{"formula": "HoBa2Cu4O8 (ambient pressure)", "source": "experimental", "superconducting temperature [K]": 80}
{"formula": "HoBa2Cu3O7 (transition midpoint)", "source": "experimental", "superconducting temperature [K]": 93}
{"formula": "YBa2Cu4O8 (polycrystal)", "source": "experimental", "superconducting temperature [K]": 79}
{"formula": "MgB2 (polycrystal, synthesised at 950 C for 12 h)", "source": "experimental", "superconducting temperature [K]": 39}
{"formula": "MoC", "source": "experimental", "superconducting temperature [K]": 13}
{"formula": "ZrRuP (Pnma, orthorhombic anti-PbCl2 type)", "source": "experimental", "superconducting temperature [K]": 3.8}
{"formula": "LuRuB2", "source": "experimental", "superconducting temperature [K]": 10}
{"formula": "YBa2Cu4O8 (Y-248)", "source": "experimental", "superconducting temperature [K]": 82}
{"formula": "UPt3 (hcp)", "source": "experimental", "superconducting temperature [K]": 0.56}
{"formula": "Na2KC60 (simple cubic)", "source": "experimental", "superconducting temperature [K]": 2.5}
{"formula": "HgBa2Ca2Cu3O8 (Hg1223)", "source": "experimental", "superconducting temperature [K]": 135}
{"formula": "Hg (α, trigonal)", "source": "experimental", "superconducting temperature [K]": 4.2}
{"formula": "Nb0.6Re0.1Zr0.1Hf0.1Ti0.1 (Im-3m, bcc)", "source": "experimental", "superconducting temperature [K]": 5.7}
{"formula": "Nb (zero magnetic field)", "source": "experimental", "superconducting temperature [K]": 9.2}
{"formula": "La1.8Sr0.2CuO4 (K2NiF4 type, approximate)", "source": "experimental", "superconducting temperature [K]": 38}
{"formula": "HgBa2CaCu2O6 (Hg-1212, oxygen content 6+delta; annealed in oxygen at 200 °C, 10 h then 35 h)", "source": "experimental", "superconducting temperature [K]": 126}
{"formula": "Ir0.37Nb0.63", "source": "experimental", "superconducting temperature [K]": 2.3}
{"formula": "BrMo6Se7 (hP15 (Mo6PbS8 type))", "source": "experimental", "superconducting temperature [K]": 7.1}
{"formula": "Tl2Ca2Ba2Cu3O10 (zero resistance, slight oxygen excess)", "source": "experimental", "superconducting temperature [K]": 125}
{"formula": "Cu1.2Mo6S8 (metastable composition, low-temperature modification)", "source": "experimental", "superconducting temperature [K]": 5.6}
{"formula": "Tl0.5Pb0.5Sr2Ca0.8Y0.2Cu2O7 (P4/mmm, highest Tc)", "source": "experimental", "superconducting temperature [K]": 107}
{"formula": "Nb3Ga (zero-resistance value)", "source": "experimental", "superconducting temperature [K]": 20}
{"formula": "Tl2Ba2CaCu2O8 (I4/mmm, Tl-2212, highest value for this oxide)", "source": "experimental", "superconducting temperature [K]": 115}
{"formula": "Tl1.6Ca1.8Ba2Cu3.1O10.1 (Tl2223, body-centered tetragonal)", "source": "experimental", "superconducting temperature [K]": 125}